Measured properties

Q: What Vickers hardness has been measured for ZrO2 (ceramic, commercial gauge block ceramic)?
A: 1350 kgf/mm².

Task: give the experimental result for Mo0.812W0.188 (300 K).
Answer: Vickers hardness 201 kgf/mm²

Q: What Vickers hardness has been measured for Ti3Al (0.2 kgf load)?
A: 530 kgf/mm².

Task: give the experimental result for TiB2.
Answer: Vickers hardness 3450 kgf/mm²